Measured properties

Li2SO4(H2O) | experimental | piezoelectric coefficient d16 -4.17 pC/N
Li2SO4(H2O) | experimental | piezoelectric coefficient d16 -3.1 pC/N